Laboratory data

| compound | thermal conductivity [W/(m K)], measured |
|---|---|
| SiC (ceramic, sintered with Al2O3 additive, high-purity beta-SiC powder, 1273 K) | 40 |
| Mg (293 to 373 K) | 159.1 |
| Ni0.889Cr0.111 (composition converted from weight %, 473.15 K) | 20.934 |
| Cu (commercially pure metal, 293 K) | 397 |
| ZrBe13 (polycrystal, 1366 K) | 36.3 |
| Ti3Si0.5Ge0.5C2 (298 K) | 39 |
| K2Bi8Se13 (β, total, oriented ingot, not corrected for radiation loss, 298 K) | 1.28 |
| Mg2SiO4 (ceramic, forsterite, 4-12% porosity, 373 K) | 4.2 |
| PbTe (n-type, doped with 0.25% Bi, 373 K) | 2.8 |
| Ti (173 K) | 26.11 |
| BaGa2Sb2 (undoped) | 1.3 |
| CdS (greenockite, in the basal plane) | 14 |
| AlN (ceramic, electronic packaging substrate material) | 170 |
| Al2O3 (ceramic, 1273 K) | 6.2 |
| CaCO3 (crystalline state, 273 K) | 4.78 |
| Ti (commercially pure, 250 K) | 17.56 |